compound, source, Debye temperature [K]
"AgGaS2 (I-42d, T -> 0 K)", lab-measured, 255
Be, lab-measured, 940